Values from experiment

[experimental] ErMnO3 (P63cm, hexagonal): unit cell = a = 6.112 Å, c = 11.42 Å
[experimental] AuBe (P213, β, FeSi type (B20)): unit cell = a = 4.67 Å